Measured properties

Experiment gives Nb3Al (Im-3m, bcc (A2), metastable, rapidly quenched) a superconducting temperature of 3.1 K. Experiments find that Ge3Rh5 has a superconducting temperature of 2.12 K. Experiment gives Tl2Mo6Se6 (beta-batch samples) a superconducting temperature of 5.5 K. Experiment gives YBa2Cu3O7 (film, 200 nm film on La0.7Sr0.3MnO3/Ni/Cu tape) a superconducting temperature of 90.4 K. Experiment gives SrPd2As2 (I4/mmm, ThCr2Si2 type, collapsed tetragonal) a superconducting temperature of 0.92 K. Experiment gives Pb2Sr2Y0.5Ca0.5Cu3O8 (zero resistance; oxygen content 8+y) a superconducting temperature of 76 K. Experiment gives Nb3Sn (crystalline) a superconducting temperature of 18 K. Experiments find that ThSi2 has a superconducting temperature of 3.16 K. Experiment gives La1.89Na0.11CuO4 (resistive onset) a superconducting temperature of 21 K. Experiments find that Nb (film, 8 nm thick film) has a superconducting temperature of 6.1 K. Experiments find that LaBa1.6Ca0.4Cu3O7 (polycrystal, La-123, perovskite-related, oxygen content 7+delta) has a superconducting temperature of 75.5 K. Experiments find that UPt3 (zero field; upper of two split transitions) has a superconducting temperature of 0.5 K. Experiment gives Rh (Fm-3m, fcc) a superconducting temperature of 0.0003 K. Experiments find that PdH (approximate value) has a superconducting temperature of 10 K. Experiments find that Nb0.6Zr0.4 (arc-melted, annealed) has a superconducting temperature of 10.9 K. Experiment gives GdMo6Se8 (R-3, Mo6PbS8 type) a superconducting temperature of 5.6 K. Experiments find that Hf8Nb33Ta34Ti11Zr14 (Im-3m) has a superconducting temperature of 7.3 K. Experiments find that YBa2Cu3O7 (film, Y-123, coated conductor on buffered Hastelloy) has a superconducting temperature of 92 K. Experiments find that Bi2Sr2CaCu2O8 (Bi-2212, maximum Tc) has a superconducting temperature of 85 K. Experiment gives K3C60 (fcc) a superconducting temperature of 19.3 K. Experiments find that BaC6 has a superconducting temperature of 0.065 K. Experiment gives La (β, crystalline) a superconducting temperature of 6.1 K. Experiment gives La1.85Sr0.15CuO4 (I4/mmm, K2NiF4 type) a superconducting temperature of 40 K. Experiments find that YBa2Cu3O7 (ceramic, orthorhombic 123, zero resistance, sol-gel (ASG) sample) has a superconducting temperature of 87 K.